compound	work function (experimental) [eV]
Sr (photocathode, photoelectric threshold)	2.7
Cu (approximate value)	4.5
Fe (polycrystal, α, average over exposed faces, mean of several experiments)	4.48
MoO2	5.9
ZrO2 (defective (oxygen-deficiency not quantified))	3.5
Re (polycrystal, from Richardson plot)	4.96
Al0.25Ga0.75N (film, (000-1) face, Si-doped n-type, N-polarity, 20 nm strained on GaN, cleaned surface)	2.9
CuGaSe2 (film, p-type, Ga-rich, polished cross-section, 15 min Ar-sputtered, under 442 nm illumination (near flat band))	4.96
Cs	2
Sn (approximate)	4.39
W ((311) face, relative to polycrystalline W taken as 4.55 eV)	4.59
W ((111) face, bcc)	4.4
La2O3 (effective work function at T, 1800 K)	4.2
Th (polycrystal, average over exposed faces, mean of several experiments)	3.35
Rb (Im-3m, bcc)	2.2
LaB6 ((310) face, clean, bulk B/La = 6.09, 298 K)	2.5
W (approximate, typical emitter value)	4.5
ZnO ((10-10) face, low temperature, flat band)	4.05
Rh (outgassed surface)	4.58
Sn	4.28
W ((310) face, cold field emitter)	4.3
Mo (A2)	4.29
YSi2	3.26
Re	5.2